{"formula": "KBr (Fm-3m, polycrystal, NaCl structure, derived from elastic constants and density, VRH average)", "source": "measured", "transverse speed of sound [km/s]": 1.685}